Experimental results

- Na2NiAlF7 (for Ni, 4.2 K): ordered moment (experimental) 1.1 μB
- UMn2Si2 (approximate, common to the compound series, for Mn, 80 K): ordered moment (experimental) 1.8 μB
- CsVI3 (P63/mmc, CsNiCl3 type, for V): ordered moment (experimental) 1.64 μB
- Mn2As (P4/nmm, Cu2Sb (C38) type, A site, for Mn, 298 K): ordered moment (experimental) 3.7 μB
- RbFeBr3 (P63cm, powder, collinear model, one-third of Fe moments zero, for Fe, 4.5 K): ordered moment (experimental) 2 μB
- TbVO3 (Pnma, for V, 4.2 K): ordered moment (experimental) 1.3 μB
- TbMnO3 (amplitude of incommensurate sine-wave modulation, for Mn, along b, 30 K): ordered moment (experimental) 2.6 μB
- LaMnAsO (P4/nmm, ZrCuSiAs type, G-type antiferromagnetic, approximate value, for Mn): ordered moment (experimental) 3.34 μB
- Pr2Co7B3 (P6/mmm, 2c site, for Co, 2 K): ordered moment (experimental) 1.8 μB
- CuMnSb (F-43m, cubic, for Mn, 4.2 K): ordered moment (experimental) 3.9 μB
- Rb0.8Fe1.6Se2 (approximate, block antiferromagnetic order, for Fe): ordered moment (experimental) 3 μB
- CeRhIn5 (helical order, for Ce): ordered moment (experimental) 0.75 μB